Experimental results

compound	heat capacity (experimental) [cal/(mol K)]
(CdSO4)3(H2O)8 (298 K)	154
Li2BeF4 (298 K)	32.33
Bi0.45La0.05Ca0.5MnO3 (orthorhombic, 300 to 390 K)	27
GdCl3(H2O)6 (298 K)	83